## SiC (P63mc, 1e+16 carriers per cm³, 4H, n-type, donor doping 1e16 cm-3, along c, 300 K)
Measured results
electron mobility: 800 cm²/(V s)

## GaP (impurity concentration 1e16 cm-3, 300 K)
Measured results
electron mobility: 90 cm²/(V s)

## Hg0.78Cd0.22Te (film, approximate, epitaxial layer on CdZnTe, 80 K)
Measured results
electron mobility: 150000 cm²/(V s)

## ZnSe (6.8e+16 carriers per cm³, n-type, Cl-doped)
Measured results
electron mobility: 550 cm²/(V s)

## GaAs (film, 5.2e+15 carriers per cm³, 2.6 um thick layer, Hall, 300 K)
Measured results
electron mobility: 4315.4 cm²/(V s)

## InP (F-43m, zincblende, intrinsic or unintentionally doped, 300 K)
Measured results
electron mobility: 5400 cm²/(V s)

## GaSe
Measured results
electron mobility: 60 cm²/(V s)

## CdO
Measured results
electron mobility: 65 cm²/(V s)

## GaAs (film, undoped MO-VPE layer, fractionally distilled source, maximum value, 77 K)
Measured results
electron mobility: 125000 cm²/(V s)

## Fe0.9975Pt0.0025Si2 (Cmce, polycrystal, 1.4e+20 carriers per cm³, β, n-type, sintered, about 95% dense, Hall, 300 K)
Measured results
electron mobility: 0.87 cm²/(V s)

## ZnO (film, 2.9e+20 carriers per cm³, Ti-doped, 1.6 at.%, deposited at 200 C)
Measured results
electron mobility: 20.4 cm²/(V s)

## GaAs0.99Sb0.01 (film, vapour-grown epitaxial film, 77 K)
Measured results
electron mobility: 4975 cm²/(V s)

## Ga0.431In0.569As (film, nominally undoped, n-type, epitaxial on InP, Hall, 77 K)
Measured results
electron mobility: 48500 cm²/(V s)

## GaAs (minority carriers, p-type, low doping)
Measured results
electron mobility: 5000 cm²/(V s)

## CdS0.83Te0.17 (film, 1.9e+16 carriers per cm³, n-type, co-sputtered film, Hall)
Measured results
electron mobility: 4.29 cm²/(V s)

## InP (film, 1e+16 carriers per cm³, n-type, unintentionally doped, MBE epitaxial layer, 300 K)
Measured results
electron mobility: 3300 cm²/(V s)

## Bi2Te3 (R-3m, tetradymite, 298 K)
Measured results
electron mobility: 1140 cm²/(V s)

## ZnS (β, 300 K)
Measured results
electron mobility: 107 cm²/(V s)

## GaAs (impurity concentration 1e18 cm-3, 300 K)
Measured results
electron mobility: 3000 cm²/(V s)

## SiC (P63mc, film, 4H, n-type epilayer, lightly doped, 300 K)
Measured results
electron mobility: 948 cm²/(V s)

## SiC (P63mc, 6H, 298 K)
Measured results
electron mobility: 460 cm²/(V s)

## In2O3 (film, 1.4e+21 carriers per cm³, Sn-doped (ITO), e-beam evaporated, Hall)
Measured results
electron mobility: 103 cm²/(V s)

## Si (approximate value, 298 K)
Measured results
electron mobility: 1600 cm²/(V s)

## C (film, diamond, Hall)
Measured results
electron mobility: 1000 cm²/(V s)